Experimental results

FePO4 (orthorhombic, olivine-type) | experimental | unit cell a = 9.81 Å, b = 5.79 Å, c = 4.78 Å
Ba8.00Ga16.67Sn28.61Sb0.72 (I-43m, type-VIII clathrate, Ga flux, 300 K) | experimental | unit cell a = 11.575 Å